Reported measurements

Al (EC (electrical conductor) grade) was studied experimentally, and its Young's modulus equals 68.9 GPa.

Sm0.75Y0.25S (Fm-3m, NaCl type, along [111]) was studied experimentally, and its Young's modulus equals 42.1 GPa.

As measured, BN (ceramic, hexagonal, hot-pressed, perpendicular to pressing direction) is found to have a Young's modulus of 62 GPa.

As measured, SiO2 (amorphous) is found to have a Young's modulus of 70.4 GPa.

Ta2O5 (amorphous, film, 500 nm thick deposited film) was studied experimentally, and its Young's modulus equals 140 GPa.

As measured, V (293 K) is found to have a Young's modulus of 128 GPa.

As measured, NaCl (Fm-3m, rock salt, along [100]) is found to have a Young's modulus of 43.7 GPa.

InP (F-43m, zincblende, isotropic polycrystal average) was studied experimentally, and its Young's modulus equals 93.8 GPa.

Si3N4 (whiskers) was studied experimentally, and its Young's modulus equals 385 GPa.

As measured, Al (Fm-3m, fcc (A1), 298 K) is found to have a Young's modulus of 69.63 GPa.

As measured, Ta (1273 K) is found to have a Young's modulus of 152 GPa.

As measured, ZrO2 (ceramic, structural ceramic) is found to have a Young's modulus of 206 GPa.

As measured, Ti (P63/mmc, polycrystal, alpha (hcp), commercial purity, 293 K) is found to have a Young's modulus of 110 GPa.

As measured, Pu (polycrystal, α, extrapolated to X-ray density, 303 K) is found to have a Young's modulus of 100 GPa.

SiC (3C) was studied experimentally, and its Young's modulus equals 307 GPa.

Al (99.5% purity) was studied experimentally, and its Young's modulus equals 68.65 GPa.

As measured, Re (P63/mmc, hcp, in tension, 293 K) is found to have a Young's modulus of 460 GPa.

As measured, In (annealed) is found to have a Young's modulus of 10.8 GPa.

Al2O3 (sapphire, fiber grown by EFG, along c) was studied experimentally, and its Young's modulus equals 453 GPa.

Ag was studied experimentally, and its Young's modulus equals 74.7 GPa.

As measured, ZnS (ceramic, transparent ceramic) is found to have a Young's modulus of 75 GPa.

V (Im-3m, bcc, 473 K) was studied experimentally, and its Young's modulus equals 125 GPa.

Pd (293 K) was studied experimentally, and its Young's modulus equals 112.78 GPa.

SiC (whisker, maximum value, 298 K) was studied experimentally, and its Young's modulus equals 689 GPa.

As measured, Al2O3 (ceramic, commercial 99.5% alumina, density 3.90 g/cm3) is found to have a Young's modulus of 383 GPa.

Fe3C (film, cementite, polycrystalline film, 210 nm thick) was studied experimentally, and its Young's modulus equals 177 GPa.

ZrO2 (ceramic, varies with manufacturing process) was studied experimentally, and its Young's modulus equals 200 GPa.

SmS (Fm-3m, NaCl type, along [110]) was studied experimentally, and its Young's modulus equals 77.22 GPa.

As measured, Au (polycrystal, coarse-grained, 80 K) is found to have a Young's modulus of 82.9 GPa.

Cd (hcp) was studied experimentally, and its Young's modulus equals 63 GPa.

As measured, Be2C (antifluorite, 273 K) is found to have a Young's modulus of 314 GPa.

WC (δ-WC, hexagonal) was studied experimentally, and its Young's modulus equals 727 GPa.